Reported measurements

[experimental] Cr2O3: band gap = 3.4 eV
[experimental] ZrSiO4 (body-centred tetragonal, approximate experimental value): band gap = 6.5 eV
[experimental] SrBi2Ta2O9 (film, as-deposited film, surface layer, XPS O1s energy loss): band gap = 4.2 eV
[experimental] CdSe0.4Te0.6 (minimum of gap versus composition): band gap = 1.3 eV
[experimental] Pb0.94Sn0.06Se (77 K): band gap = 0.1 eV
[experimental] Ga2O3 (P63mc, ε (hexagonal), indirect): band gap = 4.5 eV
[experimental] ZnSe (low temperature): band gap = 2.8 eV
[experimental] Ag2S (α, high-temperature phase, stable above about 180 C): band gap = 0.4 eV
[experimental] Ag0.5Bi0.5WO4 (scheelite type): band gap = 3.2 eV
[experimental] GaAs (gap at the Γ point): band gap = 1.4 eV
[experimental] BaSe: band gap = 3.7 eV
[experimental] ZnS (bulk): band gap = 3.7 eV
[experimental] BN (hexagonal, indirect): band gap = 6.0 eV
[experimental] Cs2AgBiCl6 (indirect): band gap = 2.8 eV
[experimental] SrTiO3 (Pm-3m, cubic perovskite): band gap = 3.3 eV
[experimental] BaGa2SiSe6 (trigonal): band gap = 2.9 eV
[experimental] TmTe (approximate value): band gap = 0.3 eV
[experimental] Ag3SbS3 (pyrargyrite): band gap = 1.8 eV
[experimental] PbTe (direct, at L point, 300 K): band gap = 0.3 eV
[experimental] Na2ZnGe2S6: band gap = 3.2 eV
[experimental] SiO2 (quartz): band gap = 8.9 eV
[experimental] Mg3Pb3TeP2O14 (trigonal): band gap = 5.0 eV
[experimental] NiO: band gap = 3.2 eV
[experimental] (In0.60Ga0.40)2O3 (film, PLD film): band gap = 4.2 eV
[experimental] Sn (Fd-3m, diamond, direct, 300 K): band gap = 0.0 eV
[experimental] YN: band gap = 1.5 eV
[experimental] BiSeI (Pnma, SbSI type): band gap = 1.3 eV
[experimental] MnO: band gap = 3.7 eV
[experimental] CuGaTe2: band gap = 1.2 eV
[experimental] Al2O3 (approximate value, 298 K): band gap = 8.8 eV
[experimental] (Ga2Se3)5(Pr2Se3) (solid solution 5Ga2Se3-Me2Se3): band gap = 2.6 eV
[experimental] CdTe (298 K): band gap = 1.5 eV